Experimental results

Pt5Zn21 (γ, γ-brass, high-temperature phase) | lab-measured | unit cell a = 18.08 Å
Y1.0Lu0.7Sm0.5Ca0.8Ge0.8Fe4.2O12 (Ia-3d, film, garnet) | lab-measured | unit cell a = 12.383 Å
Li4Cu4GeCo4Sn12S32 (cubic, electrochemically lithiated) | lab-measured | unit cell a = 10.239 Å
ZnLa6Ge2S14 (hexagonal) | lab-measured | unit cell c = 5.826 Å
Cr3C2 (orthorhombic) | lab-measured | unit cell a = 11.47 Å, b = 5.545 Å, c = 2.83 Å
CdSe (cubic) | lab-measured | unit cell a = 6.081 Å
PbCl2 (orthorhombic) | lab-measured | unit cell a = 7.605 Å, b = 9.027 Å, c = 4.52 Å
Mg(AsO3OH)(H2O)4 (brassite) | lab-measured | unit cell a = 7.472 Å, b = 10.89 Å, c = 16.585 Å
LiFePO4 (olivine) | lab-measured | unit cell a = 10.33 Å, b = 6.01 Å, c = 4.7 Å
Ti5Si3 (P63/mcm, Mn5Si3 type) | lab-measured | unit cell a = 7.448 Å
Mn0.9404N0.0596 (δ (tetragonally distorted γ-Mn), quenched from 1000 C, face-centred tetragonal cell) | lab-measured | unit cell a = 3.774 Å, c = 3.662 Å
LiH (Fm-3m, rock-salt, deuteride, 6LiD isotopic composition, 83 K) | lab-measured | unit cell a = 4.05 Å
Ag10Si3S11 (triclinic) | lab-measured | unit cell a = 12.414 Å, b = 13.476 Å, c = 6.459 Å
V3Sb (Pm-3n, Cr3Si type (A15)) | lab-measured | unit cell a = 4.92 Å
Ag3In (P63/mmc, ζ, hcp, disordered phase, 25 at.% In alloy, above 300 C) | lab-measured | unit cell a = 2.954 Å, c = 4.804 Å
YBa2Cu4O8 | lab-measured | unit cell a = 3.84 Å, b = 3.87 Å, c = 27.2 Å
Al2MgC2 (P-3m1) | lab-measured | unit cell a = 3.368 Å
CoO (NaCl type) | lab-measured | unit cell a = 4.26 Å
Ba0.82Al12O18.82 (P63/mmc) | lab-measured | unit cell a = 5.582 Å, c = 22.715 Å
Ce5NiGe2 (P4/ncc, Ce5NiGe2 type) | lab-measured | unit cell a = 11.76 Å, c = 6.429 Å
(NH4)3ZrF7 (Fm-3m) | lab-measured | unit cell a = 9.365 Å
NiIn (Pm-3m, CsCl type) | lab-measured | unit cell a = 3.099 Å
BiFeO3 (hexagonal axes) | lab-measured | unit cell a = 5.59 Å
Mo3C2 (Fm-3m, α, cubic B1, quenched, 40.0-40.8 at.% C) | lab-measured | unit cell a = 4.281 Å
Bi4Ge3O12 (I-43d, eulytite type) | lab-measured | unit cell a = 10.527 Å
TiC (polycrystal, not irradiated) | lab-measured | unit cell a = 4.318 Å
B4C (rhombohedral) | lab-measured | unit cell c = 12.086 Å
Ni3Se4 (Cr3S4 type, side-centred C2/m cell) | lab-measured | unit cell a = 12.15 Å, b = 3.633 Å, c = 10.45 Å
Fe2O3 (R-3c, hematite) | lab-measured | unit cell a = 5.039 Å, c = 13.76 Å
C60 (cubic closest-packed C60) | lab-measured | unit cell a = 14.17 Å
Rb2GeF6 (P63mc, hexagonal, Rb2MnF6 type) | lab-measured | unit cell a = 5.94 Å, c = 9.63 Å
TbFeAsO0.9F0.1 (P4/nmm, ZrCuSiAs type, F content approximate) | lab-measured | unit cell a = 3.86 Å, c = 8.332 Å